Reported measurements

composition & method & formation enthalpy [kJ/mol] \\
\hline
CuSeO4 (298 K) & experiment & -480.33 \\
Ba3N2 (298 K) & experiment & -341 \\
TiO (α, 298 K) & experiment & -519.7 \\
KNa2 (P63/mmc, C14) & experiment & -3.01 \\
MgH2 (from hydrogen-saturated metal and H2 gas) & experiment & -74 \\
Co5As2 & experiment & -111.3 \\
CdO (298 K) & experiment & -259.16 \\
ZrCl4 (298 K) & experiment & -982.6 \\